Experimental results

[measured] NiO (Fm-3m, rock-salt, in air, for Ni): diffusion prefactor D0 = 0.015 cm²/s
[measured] S (above 100 C, for S): diffusion prefactor D0 = 2.8e+13 cm²/s